{"formula": "GaP (with Ni, 300 K)", "source": "measured", "Schottky barrier for electrons [eV]": 1.27}
{"formula": "Si (1e+15 carriers per cm³, n-type, no sputter cleaning before Nb deposition, with Nb)", "source": "measured", "Schottky barrier for electrons [eV]": 0.6}
{"formula": "GaAs ((111) face, n-type, CE surface, with Au, 300 K)", "source": "measured", "Schottky barrier for electrons [eV]": 0.9}
{"formula": "Si ((111) face, n-type Si, polycrystalline metal, with Pd)", "source": "measured", "Schottky barrier for electrons [eV]": 0.74}
{"formula": "Si (n-type, with NiSi2)", "source": "measured", "Schottky barrier for electrons [eV]": 0.7}
{"formula": "GaAs ((-1-1-1) face, n-type, contact grown at about 600 C, approximate, with Sc0.32Er0.68As)", "source": "measured", "Schottky barrier for electrons [eV]": 0.63}
{"formula": "SiC ((-1-210) face, 4H, n-type, not corrected for image-force lowering, with Mo)", "source": "measured", "Schottky barrier for electrons [eV]": 1.66}
{"formula": "GaAs (n-type, NH4OH:H2O cleaned, as-deposited contact, with Au)", "source": "measured", "Schottky barrier for electrons [eV]": 0.82}
{"formula": "GaP (n-type, chemically etched surface, with Mo, 300 K)", "source": "measured", "Schottky barrier for electrons [eV]": 1.13}
{"formula": "InP (n-type; same value quoted for several metals, with Au)", "source": "measured", "Schottky barrier for electrons [eV]": 0.48}
{"formula": "Ta2O5 (film, PECVD film, 14 nm, with W)", "source": "measured", "Schottky barrier for electrons [eV]": 1}
{"formula": "GaAs (n-type, with Al)", "source": "measured", "Schottky barrier for electrons [eV]": 0.8}
{"formula": "Si ((111) face, n-type Si, polycrystalline metal, with Pt)", "source": "measured", "Schottky barrier for electrons [eV]": 0.84}
{"formula": "SiC (4H, P2O5-treated surface, oxide removed before Mo deposition, with Mo, 298 K)", "source": "measured", "Schottky barrier for electrons [eV]": 1.27}
{"formula": "GaN (film, n-type, untreated surface, annealed at 400 C, ideality 1.25, effective barrier lowered by interface defects, with Pt)", "source": "measured", "Schottky barrier for electrons [eV]": 0.69}
{"formula": "Al0.27Ga0.73N (film, as-deposited Ni/Mo/Au on AlGaN/GaN heterostructure, ideality factor 1.73, with Ni)", "source": "measured", "Schottky barrier for electrons [eV]": 0.97}
{"formula": "Si (n-type, amorphous alloy contact, as-sputtered, with Mo30Ni70)", "source": "measured", "Schottky barrier for electrons [eV]": 0.63}
{"formula": "Si (n-type, with Pt2Si)", "source": "measured", "Schottky barrier for electrons [eV]": 0.79}
{"formula": "GaN ((0001) face, n-type, laterally homogeneous barrier, extrapolated to ideality factor near 1, with Ag)", "source": "measured", "Schottky barrier for electrons [eV]": 0.89}
{"formula": "Si (n-type Si, silicide is Si-deficient ErSi2-x, with ErSi2)", "source": "measured", "Schottky barrier for electrons [eV]": 0.28}
{"formula": "GaAs (film, 1e+16 carriers per cm³, MOCVD-grown GaAs, metal deposited in UHV, with Au)", "source": "measured", "Schottky barrier for electrons [eV]": 0.92}
{"formula": "GaN (n-type, as-grown surface, ideality factor 1.07, with Ni)", "source": "measured", "Schottky barrier for electrons [eV]": 1.11}
{"formula": "ZnO (ideality factor 1.0, with Pd)", "source": "measured", "Schottky barrier for electrons [eV]": 0.96}
{"formula": "SiO2 (metal Fermi level to SiO2 conduction band edge, MOS structure, with Al)", "source": "measured", "Schottky barrier for electrons [eV]": 3.2}